Mn2SiO4 (700 K) | measured | elastic constant C13 89.4 GPa
AlPO4 (berlinite) | measured | elastic constant C13 13.1 GPa
Cd (adiabatic, 298 K) | measured | elastic constant C13 40.5 GPa
TiO2 (P42/mnm, rutile, 373 K) | measured | elastic constant C13 146.9 GPa
Mg1.854Fe0.144SiO4 (olivine) | measured | elastic constant C13 71.6 GPa
YBa2Cu3O7 (oxygen content 7-x) | measured | elastic constant C13 71 GPa
H2O (ice I, value at 0 C of polynomial fit to measured data, 273 K) | measured | elastic constant C13 5.622 GPa
ScAlO3 (orthorhombic perovskite, orthorhombic axes, Pbnm setting) | measured | elastic constant C13 174 GPa
NiZr2 (I4/mcm, CuAl2 (C16) type) | measured | elastic constant C13 85 GPa
TeO2 (P41212, paratellurite) | measured | elastic constant C13 21.8 GPa
Be (hexagonal) | measured | elastic constant C13 11 GPa
Ti (P63/mmc, hcp, 873 K) | measured | elastic constant C13 68.8 GPa